- Al2O3 (FP alumina fiber): density (experimental) 3.9 g/cm³
- Pt (293 K): density (experimental) 21.43 g/cm³
- PuMn2 (Fd-3m, Cu2Mg type): density (experimental) 11.95 g/cm³
- CeN: density (experimental) 8.076 g/cm³
- Pt (annealed, 298 K): density (experimental) 21.45 g/cm³
- Zr (α, 293 K): density (experimental) 6.49 g/cm³
- B (Pnnm, γ (orthorhombic)): density (experimental) 2.52 g/cm³
- CeBSiO5 (stillwellite): density (experimental) 4.61 g/cm³
- C (graphite): density (experimental) 2.15 g/cm³
- MgFe2O4 (magnesioferrite): density (experimental) 4.487 g/cm³
- Ca2Fe5Si8O22(OH)2 (C2/m, ferrotremolite, 298 K): density (experimental) 3.434 g/cm³
- WO2.72 (monoclinic): density (experimental) 7.96 g/cm³
- Sm2(MoO4)3: density (experimental) 5.36 g/cm³
- CaCl2: density (experimental) 2.154 g/cm³
- ZnFe2(SO4)4(H2O)14 (lishizhenite): density (experimental) 2.206 g/cm³
- V2O5 (rhombic, 291 K): density (experimental) 3.357 g/cm³